Laboratory data

| compound | diffusion prefactor D0 [cm²/s], experimental |
|---|---|
| Ag (tracer, for In) | 0.416 |